Laboratory data

USb (298.15 K) | experimental | formation enthalpy -139 kJ/mol
Ag2Cr2O7 (298 K) | experimental | formation enthalpy -1218 kJ/mol
UO2Br2 (298.15 K) | experimental | formation enthalpy -1137.4 kJ/mol
BaV2O6 (298 K) | experimental | formation enthalpy -2282 kJ/mol
LiBrO3 (298 K) | experimental | formation enthalpy -347 kJ/mol
Al2Te3 (hexagonal, 298 K) | experimental | formation enthalpy -318.8 kJ/mol
CoF3 (298 K) | experimental | formation enthalpy -811.2 kJ/mol
SrCl2 (α, 298 K) | experimental | formation enthalpy -828.8 kJ/mol